Values from experiment

Al2O3 (ceramic, at 10 GHz, 99.5% alumina) by measurement -> static permittivity 9.8
Sr0.50Ba0.50Nb2O6 (10 kHz, along c) by measurement -> static permittivity 500
SiO2 (quartz, thickness direction of transducer element) by measurement -> static permittivity 4.58
SiO2 (amorphous, synthetic quartz glass, at 1 MHz, 298 K) by measurement -> static permittivity 4
SiO2 (along x axis, along a) by measurement -> static permittivity 4.34
ZrTiO4 (ceramic, cation-ordered, at 8.6 GHz) by measurement -> static permittivity 39
Bi4Ti3O12 (monoclinic, along b, 298 K) by measurement -> static permittivity 205
CuGaS2 (along c) by measurement -> static permittivity 7.6
BaTi0.95Zr0.05O3 (ceramic, poled ceramic, along poling axis (eps33)) by measurement -> static permittivity 1400
S (approximate, static or low frequency) by measurement -> static permittivity 4
Al2O3 (R-3c, corundum, along c, 970 K) by measurement -> static permittivity 13.18
Ba0.85Ca0.15Ti0.90Zr0.10O3 (ceramic, perovskite, molten-salt powder, 94% dense, grains over 20 um) by measurement -> static permittivity 2654
Al2O3 (ceramic, microwave frequency, with about 0.2 wt% oxide sintering aid) by measurement -> static permittivity 10.05
Sr(Gd0.5Ta0.5)O3 (ceramic, microwave frequency) by measurement -> static permittivity 30
ZnSiP2 (along c) by measurement -> static permittivity 11.47
ZrTiO4 (film, microwave frequency, sputtered at 700 C) by measurement -> static permittivity 38